Reported measurements

As measured, Ba3La3Ti4NbO18 (ceramic, microwave frequency) is found to have a static permittivity of 47.
As measured, C (Fd-3m, diamond, at 100 MHz) is found to have a static permittivity of 5.7.
Ba0.5Sr0.5TiO3 (film, at 100 kHz, film deposited at 40% OMR (oxygen mixing ratio), 298 K) was studied experimentally, and its static permittivity equals 192.
GaAs (cubic) was studied experimentally, and its static permittivity equals 13.